Reported measurements

| compound | magnetic order, experimental |
|---|---|
| Fe2P | ferromagnetic |
| NiPS3 (C2/m, monoclinic, zigzag) | antiferromagnetic |
| Dy0.93Y0.07 (P63/mmc, polycrystal, hexagonal, below about 56 K; spiral antiferromagnetic above, up to about 170 K) | ferromagnetic |
| FeO (wustite) | antiferromagnetic |
| YVO3 (G-type below 77 K, C-type above) | antiferromagnetic |
| U0.5Th0.5Sb | ferromagnetic |
| Ce3TiBi5 | antiferromagnetic |
| Mn2SiO4 (Pnma, olivine) | antiferromagnetic |
| Zn0.9Co0.1O (film, PLD film on O-face ZnO) | antiferromagnetic |
| CoCl2(H2O)2 (4.2 K) | antiferromagnetic |
| Fe0.7Mn0.3 | antiferromagnetic |
| CuRb2Br4(H2O)2 | ferromagnetic |